Laboratory data

- ReSi1.75 (P1, triclinic, indirect, optical measurements, 298 K): band gap (lab-measured) 0.15 eV